Reported measurements

| compound | cohesive energy [kJ/mol], experimental |
|---|---|
| P4O10 (enthalpy of atomisation at 298.15 K, 298.15 K) | 6734.3 |
| Be (standard enthalpy of atomisation from the element's standard state, not 0 K energy) | 324 |
| Ce (sublimation enthalpy to atoms at 298 K, 298 K) | 423 |
| Mn (atomisation enthalpy at 298.15 K, 298 K) | 280.7 |
| Rh (atomization enthalpy at 298 K, not 0 K, 298 K) | 556 |
| Cr (bcc, standard enthalpy of atomization, 298 K) | 397 |
| Ag (heat of sublimation) | 284.9 |
| Ge | 375 |